Experiment gives Ru (HV 5 load, 300 K) a Vickers hardness of 350 kgf/mm².
Experiment gives Ta (polycrystal, arc-melted ingot, as cast, 1073 K) a Vickers hardness of 37 kgf/mm².
Experiment gives Ir (0.5 mm wire annealed at 1000 C) a Vickers hardness of 240 kgf/mm².
Experiments find that Mo0.988Pt0.012 (411 K) has a Vickers hardness of 295 kgf/mm².
Experiments find that Pt0.861Cu0.139 (annealed) has a Vickers hardness of 110 kgf/mm².
Experiment gives Al2O3 (ceramic, 99.8% pure extruded sheath, crept in service, 1 kg load, single indentation with cracking) a Vickers hardness of 1514 kgf/mm².
Experiments find that TiN (face-centred cubic, HV0.1) has a Vickers hardness of 2450 kgf/mm².
Experiment gives TiC (HV1, typical mean value) a Vickers hardness of 3500 kgf/mm².
Experiments find that AgTe (empressite, 30 g load, mean of natural mineral grains) has a Vickers hardness of 151 kgf/mm².
Experiment gives Mo0.628W0.372 (77 K) a Vickers hardness of 508 kgf/mm².
Experiments find that Al2O3 (ceramic, α, >99.8% alumina, grain size 3-6 um) has a Vickers hardness of 2300 kgf/mm².
Experiment gives VB2 a Vickers hardness of 2100 kgf/mm².
Experiments find that NbTaTiV (Im-3m, bcc) has a Vickers hardness of 298 kgf/mm².
Experiment gives MoC (ceramic, 100 g load, hot pressed, 90.7% dense, 298 K) a Vickers hardness of 1100 kgf/mm².
Experiment gives TiB2 (film, hexagonal TiB2, r.f. plasma CVD film, HV0.02, poorly crystallised, under 1 at.% Cl) a Vickers hardness of 2500 kgf/mm².
Experiments find that Al2SiO4F2 (topaz) has a Vickers hardness of 1648 kgf/mm².
Experiments find that Co (P63/mmc, hcp) has a Vickers hardness of 230 kgf/mm².
Experiments find that HfB2 (highest reported value, mostly sintered specimens) has a Vickers hardness of 2800 kgf/mm².
Experiments find that Cr23C6 (complex cubic, microhardness, 50 g load) has a Vickers hardness of 1650 kgf/mm².
Experiment gives NbSi2 (P6222, C40) a Vickers hardness of 700 kgf/mm².
Experiments find that AlN (amorphous, film, sputtered at room temperature, coating on substrate) has a Vickers hardness of 600.1 kgf/mm².
Experiment gives Mo0.841Hf0.159 (300 K) a Vickers hardness of 576 kgf/mm².
Experiment gives U (polycrystal, 99.95% pure, coarse grained, cast) a Vickers hardness of 187 kgf/mm².
Experiments find that Ba8Au6Ge40 (Pm-3n, clathrate-I) has a Vickers hardness of 517 kgf/mm².
Experiment gives TiN (Fm-3m, film, NaCl structure, PACVD at 483 °C, chlorine-containing, 0.05 N load) a Vickers hardness of 2070 kgf/mm².
Experiment gives TaC (cubic, 298 K) a Vickers hardness of 1800 kgf/mm².
Experiments find that ThN (Fm-3m, rock salt) has a Vickers hardness of 600 kgf/mm².
Experiments find that NaSbO3 (R-3, brizziite, 15 g load) has a Vickers hardness of 57 kgf/mm².
Experiments find that Pt (fcc, 293 K) has a Vickers hardness of 48 kgf/mm².
Experiment gives V (Im-3m, bcc, 300 g load) a Vickers hardness of 189 kgf/mm².
Experiments find that WC (100 g load) has a Vickers hardness of 1730 kgf/mm².
Experiments find that Sn (10 g load, mechanically polished) has a Vickers hardness of 7.8 kgf/mm².